As measured, Ca3Al2(SiO4)3 (Ia-3d, garnet, given as specific gravity) is found to have a density of 3.6 g/cm³.
Mn2GeO4 (Pbam, δ, Sr2PbO4 type) was studied experimentally, and its density equals 5.7 g/cm³.
As measured, FeAl3 (monoclinic) is found to have a density of 4 g/cm³.
La4O4Se3 (Amm2) was studied experimentally, and its density equals 6.1 g/cm³.